Reported measurements

- Cu (99.9% purity): melting point (experimental) 1355 K
- O2 (Pm-3n, γ): melting point (experimental) 54 K
- ZnSiP2 (I-42d, chalcopyrite): melting point (experimental) 1640 K
- Sb: melting point (experimental) 903.5 K
- SiF4 (triple point, 1340 mm Hg): melting point (experimental) 183 K
- InSb: melting point (experimental) 805 K
- PbBr2: melting point (experimental) 643.2 K
- SrAl2O4 (approximate): melting point (experimental) 2285 K
- TiBr4 (cubic): melting point (experimental) 311 K
- Ga (ITS-90 melting point at 1 atm): melting point (experimental) 302.91 K
- HfC: melting point (experimental) 4175 K
- Ca2ZnSi2O7 (tetragonal): melting point (experimental) 1700 K